{"formula": "BaFCl (P4/nmm, PbFCl type, to the single fifth Cl, for Ba-Cl)", "source": "lab-measured", "bond length [Å]": 3.2}
{"formula": "NbC (Fm-3m, NaCl type, for Nb-C)", "source": "lab-measured", "bond length [Å]": 2.2}
{"formula": "Na2ZrSi2O7 (P-1, triclinic, shortest of eight distances, for Si-O)", "source": "lab-measured", "bond length [Å]": 1.6}
{"formula": "Na2Mo2O7 (average, tetrahedral Mo site, for Mo-O)", "source": "lab-measured", "bond length [Å]": 1.8}
{"formula": "LaFe4P12 (Im-3, for Fe-P)", "source": "lab-measured", "bond length [Å]": 2.3}
{"formula": "IrO2 (rutile type, the other two bonds of the octahedron, for Ir-O)", "source": "lab-measured", "bond length [Å]": 2}
{"formula": "OsO2 (P42/mnm, rutile, metal-metal distance along c axis, undistorted rutile, for Os-Os, along c)", "source": "lab-measured", "bond length [Å]": 3.2}
{"formula": "LiBr (for Li-Br)", "source": "lab-measured", "bond length [Å]": 2.8}